- KTiOAsO4 (at 1064 nm, d24, relative to d15): second-harmonic coefficient (measured) 4.4 pm/V
- ZnSe (at 852 nm, d36): second-harmonic coefficient (measured) 53.8 pm/V
- Ca4GdO(BO3)3 (at 1064.2 nm, d13): second-harmonic coefficient (measured) -0.85 pm/V
- KNbO3 (at 1064 nm, d322 (d32)): second-harmonic coefficient (measured) 13.1 pm/V
- Ba2NaNb5O15 (d33): second-harmonic coefficient (measured) -20.1 pm/V
- Ca4GdO(BO3)3 (at 1064.2 nm, d13): second-harmonic coefficient (measured) -0.87 pm/V
- PbTiO3 (at 1064 nm, tetragonal, class 4mm, d31): second-harmonic coefficient (measured) 37.6 pm/V
- MgBaF4 (at 1064 nm, d32, relative to d36 of KDP): second-harmonic coefficient (measured) 0.033 pm/V